By experiment, one obtains for PbFe4O7 (P312, at 589 nm, plumboferrite, lower of two polarisations) a reflectance of 23.9 %. Measurements on Rh (film, at 400 nm, freshly evaporated mirror coating, 293 K) yield a reflectance of 77.5 %. Measurements on Cu (at 546 nm) yield a reflectance of 60.6 %. By experiment, one obtains for PdCuBiS3 (Pnma, at 546 nm, malyshevite, R1 polarisation) a reflectance of 36.3 %. Measurements on IrAs2 (P21/c, at 470 nm, iridarsenite, R2, natural grain with minor Ru) yield a reflectance of 46.9 %. Measurements on Fe3O4 (Fd-3m, at 420 nm, magnetite) yield a reflectance of 22 %. By experiment, one obtains for MoS2 (P63/mmc, molybdenite, green light, in the basal plane) a reflectance of 36 %. By experiment, one obtains for MoS2 (P63/mmc, 2H molybdenite, visible, in the basal plane) a reflectance of 33 %. Measurements on Pd (at 4000 nm, smooth surface, 1628 K) yield a reflectance of 76 %. By experiment, one obtains for FeS2 (Pnnm, polycrystal, at 625 nm, marcasite, mean over grains, unpolarised, in air) a reflectance of 48.1 %. Measurements on RhNiAs (P4/nmm, at 546 nm, zaccariniite, Cu2Sb type, R2, natural grain) yield a reflectance of 53.2 %. By experiment, one obtains for SrTiO3 (at 248 nm, from measured n and k) a reflectance of 29 %. Measurements on AuAgTe4 (at 540 nm, sylvanite, minimum) yield a reflectance of 51 %. By experiment, one obtains for Ag (film, at 1200 nm, fresh film, approximate average) a reflectance of 96 %. By experiment, one obtains for TlFeS2 (at 640 nm, raguinite, R1, lower of the two polarised values) a reflectance of 26.3 %. Measurements on Ag3Mn2Pb4Sb7As4S24 (P21/c, at 586.6 nm, oyonite, Rmax, polarized, in air) yield a reflectance of 38 %. By experiment, one obtains for Ni (at 470 nm, synthetic material) a reflectance of 58.9 %. By experiment, one obtains for Rh (film, at 600 nm, normal incidence, mirror coating) a reflectance of 79.7 %. By experiment, one obtains for RhNiAs (P4/nmm, at 589 nm, zaccariniite, Cu2Sb type, R2, synthetic) a reflectance of 53.9 %. By experiment, one obtains for Sb2S2O (at 580 nm, kermesite, R1, minimum of bireflectance pair) a reflectance of 24.4 %. Measurements on Fe3O4 (magnetite) yield a reflectance of 21.1 %. Measurements on Pb5Sb4S11 (at 625 nm, boulangerite, mean over grains, unpolarised light, natural mineral) yield a reflectance of 37.6 %. Measurements on GeO2 (amorphous, at 10000 nm, vitreous) yield a reflectance of 6.4 %. By experiment, one obtains for Cs (at 413 nm) a reflectance of 12.7 %.